compound, source, heat of adsorption [kcal/mol]
"W (dissociative adsorption, per molecule, for O2)", measured, 192
"Pd ((210) face, initial, extrapolated to zero coverage, for CO)", measured, 35.5
"MnCl2 (zero surface coverage, for 1-chloro-1-butene, 343 to 368 K)", measured, 11.3
"W (gas phase, for C2H4)", measured, 102
"C (graphite, graphitized carbon, near zero loading, for Kr)", measured, 2.8
"Mo (atomically clean surface, for N)", measured, 155
"W ((100) face, beta state, for N2)", measured, 75
"Ta (film, chemisorption, low coverage, for N2, 298 K)", measured, 140
"Pd ((110) face, for CO)", measured, 40
"Fe (integral heat, almost independent of coverage, for CO)", measured, 35
"Cu2O (outgassed surface, for CO)", measured, 20
"Pt ((111) face, per H atom, for H)", measured, 57